compound & method & Young's modulus [GPa] \\
\hline
Al2O3 (film, effective modulus E*, sputtered coating on Ti alloy, low crystallinity) & experiment & 170.3 \\
NaBr (polycrystal, cubic, 293 K) & experiment & 28 \\